When Ni (fcc, atomisation enthalpy at 298 K, 298 K) is measured, the cohesive energy is 423.8 kJ/mol.